compound & method & elastic constant C12 [GPa] \\
\hline
KBr (300 K) & experiment & 5.2 \\